Values from experiment

| formula | effective paramagnetic moment [μB], measured |
|---|---|
| K2Cu(SO4)2(H2O)6 (for Cu) | 1.9 |
| Ag5V3F14 (powder, for V) | 2.7 |
| Sm2O3 (from susceptibility at T, not Curie-Weiss fit, for Sm, 500 K) | 2 |
| NiF2 (fit above 75 K, for Ni) | 3.3 |
| PrN (Fm-3m, NaCl type, for Pr) | 3.7 |
| CrSb (P63/mmc, NiAs type, for Cr) | 4.3 |
| EuH2 (Curie-Weiss fit above 25 K, for Eu) | 8.4 |
| Sr2IrO4 (I41/acd, polycrystal, measured in 10 kOe, for Ir) | 0.56 |
| GdCoSi2 (Cmcm, CeNiSi2 type, for Gd) | 7.5 |
| Gd4Au (amorphous, splat-cooled foil, high-temperature Curie-Weiss fit, for Gd) | 8.9 |
| Ce2O2S (for Ce, 298 K) | 2.3 |
| UCu5 (F-43m, AuBe5 type, Curie-Weiss fit 100-800 K, for U) | 3.5 |
| ErSi2 (approximate, for Er, 4.2 to 300 K) | 9.5 |
| UN (modified Curie-Weiss fit with constant term, 100-1000 K, for U) | 2.7 |
| YCo2Al2B (for Co) | 1.4 |
| Cu0.2Mg0.8Al2O4 (Fd-3m, spinel, quenched from 1173 K, for Cu) | 2.3 |